| Material | Eg (eV) |
|---|---|
| dicalcium diphosphate | 8.3 |
| Mo4P3 | 0 |
| monobasic potassium phosphate (KH2PO4) | 7.0 |
| MoNiP | 0 |